Reported measurements

formula, source, refractive index
"Nd2O3 (film, at 550 nm, substrate 260 C)", lab-measured, 2.05
"Na2CaMg5Si8O22F2 (at 589 nm, fluor-richterite, monoclinic amphibole, middle principal value)", lab-measured, 1.614